Measured properties

composition	density (measured) [g/cm³]
RuP	8.194
Nd2(SO4)3(H2O)5 (C2/c)	3.31
Ni2B (I4/mcm, CuAl2 type)	7.9
Ag2Cr2O7 (P-1)	4.77
Bi0.9Pr0.1FeO3 (ceramic, X-ray density, nominal composition, minor impurity phases present)	8.24
CaMn(HAsO4)2(H2O)2 (P-1, fluckite, calculated from X-ray cell)	3.11
SrCO3 (strontianite, specific gravity)	3.72
Fe0.924O (Fm-3m, wustite)	5.745